Values from experiment

[lab-measured] CdSiAs2 (I-42d, chalcopyrite): electron affinity = 3.85 eV
[lab-measured] GaAs ((110) face, disordered oxygen-covered surface, in UHV): electron affinity = 4 eV
[lab-measured] InAs (F-43m, zincblende, 298 K): electron affinity = 4.92 eV
[lab-measured] BaO: electron affinity = 1.3 eV
[lab-measured] ZnSe (cubic): electron affinity = 4.09 eV
[lab-measured] GaAs: electron affinity = 4 eV
[lab-measured] CdS (P63mc, wurtzite, 298 K): electron affinity = 4.79 eV
[lab-measured] SnS (300 K): electron affinity = 3.65 eV
[lab-measured] CuSbSe2 (film, hydrazine solution-processed film, from valence band edge plus gap): electron affinity = 3.84 eV
[lab-measured] GaSb (cubic, 300 K): electron affinity = 4.06 eV
[lab-measured] ZnTe (approximate value): electron affinity = 3.5 eV
[lab-measured] SiC (P63mc, 4H, 300 K): electron affinity = 3.5 eV
[lab-measured] BaSe (cubic, 298 K): electron affinity = 0.95 eV
[lab-measured] ZnTe (F-43m, zincblende, 300 K): electron affinity = 3.53 eV
[lab-measured] V2O5: electron affinity = 6.46 eV
[lab-measured] Ge (300 K): electron affinity = 4.13 eV
[lab-measured] SnO2 (film, ionisation energy minus optical gap, RF sputtered, Ar:O2 flow 4:6): electron affinity = 4.24 eV
[lab-measured] LiI: electron affinity = 1.4 eV
[lab-measured] C (diamond, hydrogen-terminated surface, approximate): electron affinity = -1.1 eV
[lab-measured] GaAs (F-43m, zincblende, 300 K): electron affinity = 4.07 eV
[lab-measured] ZnO ((000-1) face, clean surface): electron affinity = 4.1 eV
[lab-measured] Xe (solid, near triple point): electron affinity = 0.4 eV
[lab-measured] SnO2: electron affinity = 4.5 eV
[lab-measured] C ((100) face, diamond, approximate value): electron affinity = 0.8 eV
[lab-measured] BaTiO3: electron affinity = 3.82 eV
[lab-measured] InAs ((110) face): electron affinity = 4.9 eV
[lab-measured] Ar (solid): electron affinity = -0.3 eV
[lab-measured] ZnO: electron affinity = 4.17 eV
[lab-measured] Kr (solid, from conduction band minimum V0 relative to vacuum): electron affinity = 0.3 eV
[lab-measured] Kr (solid, 4.2 K): electron affinity = 0.3 eV
[lab-measured] Kr (film, solid, lightly doped (<1%) solid; from conduction band minimum relative to vacuum): electron affinity = 0.23 eV
[lab-measured] C (Fd-3m, diamond, H-terminated surface): electron affinity = -1.5 eV